Values from experiment

formula	standard entropy (lab-measured) [J/(mol K)]
CrCl3 (298 K)	122.9
Ag8SnSe6 (298 K)	736.6
In2O3 (cubic)	104
ZrO2 (298 K)	50.36
Si (298 K)	18.3
Fe (298.15 K)	27.28
InSe (298.15 K)	83.89
VC0.73 (298 K)	25
Mg7Si8O22(OH)2 (anthophyllite, adjusted for consistency with phase equilibria, 298 K)	535.2
LiOH(H2O) (298.15 K)	71.21
FeAl2O4 (hercynite, 298 K)	115.36
SiO2 (α-cristobalite, 298.15 K)	42.7